Measured properties

As2Se3 (orpiment type, P21/c setting) by measurement -> unit cell a = 4.3 Å, b = 9.94 Å, c = 12.84 Å
La0.9Sr0.1Ga0.7In0.1Mg0.2O2.85 (Pm-3m, powder, cubic perovskite) by measurement -> unit cell a = 3.933 Å
Tm5(BO3)2F9 (293 K) by measurement -> unit cell a = 20.309 Å, b = 6.062 Å, c = 8.226 Å
W2Ga3 (hexagonal, high-pressure synthesised phase) by measurement -> unit cell a = 3.006 Å, c = 4.738 Å
ZrN (powder, cubic, combustion-synthesized powder) by measurement -> unit cell a = 4.576 Å
YPO4(H2O)2 (H4_6 (gypsum type)) by measurement -> unit cell b = 15.12 Å, c = 6.28 Å
LaB6 (Pm-3m, CaB6 type) by measurement -> unit cell a = 4.154 Å
CeCo12B6 (R-3m, SrNi12B6 type, 298 K) by measurement -> unit cell c = 7.426 Å
PtSb2 (cubic) by measurement -> unit cell a = 6.44 Å
ScPO4(H2O)2 (kolbeckite, P21/n setting) by measurement -> unit cell a = 5.418 Å, b = 10.25 Å, c = 8.893 Å
MnGeO3 (R-3, ilmenite, high-pressure phase) by measurement -> unit cell a = 5.015 Å
Ca4Fe14O25 (structure II, hexagonal P-3c, some Ca replaced by Fe) by measurement -> unit cell a = 6 Å, c = 31.6 Å
PrH2 (fcc) by measurement -> unit cell a = 5.515 Å
Pt3O4 (Pm-3n, powder, NaxPt3O4 type) by measurement -> unit cell a = 5.585 Å
Cd0.5Ni0.5Fe2O4 (Fd-3m, ceramic, spinel) by measurement -> unit cell a = 8.51 Å
YbOs4Sb12 (Im-3, filled skutterudite) by measurement -> unit cell a = 9.316 Å
SnS2 (P-3m1, CdI2 type) by measurement -> unit cell a = 3.644 Å
CaCO3(H2O)6 (153 K) by measurement -> unit cell a = 8.87 Å, b = 8.23 Å, c = 11.02 Å
NdOs2 (P63/mmc, MgZn2 type (C14)) by measurement -> unit cell a = 5.368 Å, c = 8.926 Å
SrBi2Ta1.8W0.2O9 (ceramic, sintered at 1200 C) by measurement -> unit cell a = 5.524 Å, b = 5.506 Å, c = 25.085 Å
NbNi1.5Ge0.5 (P63/mmc, MgZn2 type) by measurement -> unit cell a = 4.875 Å, c = 7.879 Å
Zn3O(SO4)2 by measurement -> unit cell a = 7.867 Å, b = 6.7 Å, c = 7.374 Å
(ZrO2)0.98(Y2O3)0.02 (P42/nmc, tetragonal, fluorite-type non-primitive cell, 298 K) by measurement -> unit cell a = 5.095 Å
ZnS (P63mc, wurtzite) by measurement -> unit cell a = 3.81 Å, c = 6.23 Å
GdFeB4 (YCrB4 type, 298 K) by measurement -> unit cell c = 3.457 Å
Ca3SiO5 (powder, M2, high-temperature polymorph) by measurement -> unit cell a = 12.342 Å, b = 7.143 Å, c = 25.434 Å
ThC0.99 (Fm-3m, NaCl type) by measurement -> unit cell a = 5.346 Å
NaCN (rock-salt) by measurement -> unit cell a = 5.842 Å
LaNi2.67Sn5.44 (Im-3, GdNi2.67Sn5.44 type) by measurement -> unit cell a = 11.965 Å
Sn2S3 (oP20) by measurement -> unit cell a = 8.864 Å, b = 14.02 Å, c = 3.747 Å
O2 (Pa-3, cubic, 48 K) by measurement -> unit cell a = 6.84 Å
Sr2FeMoO6 (I4/m, ceramic, tetragonal double perovskite, slightly oxygen-deficient, 88% Fe/Mo ordering, 298 K) by measurement -> unit cell a = 5.56 Å, c = 7.89 Å